{"formula": "Ti0.76Nb0.22In0.02 (polycrystal, wire cold-worked from as-cast alloy)", "source": "experimental", "superconducting temperature [K]": 6.9}
{"formula": "GaNb5Se9 (powder, in 100 G field)", "source": "experimental", "superconducting temperature [K]": 12}
{"formula": "CoHf2 (Fe3W3 type)", "source": "experimental", "superconducting temperature [K]": 0.56}
{"formula": "InSb (metallic high-pressure form, metastable, retained at ambient pressure after cooling under pressure)", "source": "experimental", "superconducting temperature [K]": 1.9}
{"formula": "Bi3Zn", "source": "experimental", "superconducting temperature [K]": 0.9}
{"formula": "DyMo6S8", "source": "experimental", "superconducting temperature [K]": 2}
{"formula": "NbBe2", "source": "experimental", "superconducting temperature [K]": 2.1}
{"formula": "La2C3 (I-43d, Pu2C3 type, stoichiometric, negligible C deficiency)", "source": "experimental", "superconducting temperature [K]": 13}
{"formula": "HgBa2CaCu2O6 (nominal oxygen content)", "source": "experimental", "superconducting temperature [K]": 126}
{"formula": "Tl2Ba2Ca3Cu4O12", "source": "experimental", "superconducting temperature [K]": 112}
{"formula": "Rb2KC60 (fcc)", "source": "experimental", "superconducting temperature [K]": 25}
{"formula": "CeCu2Si2 (I4/mmm, ThCr2Si2 type)", "source": "experimental", "superconducting temperature [K]": 0.72}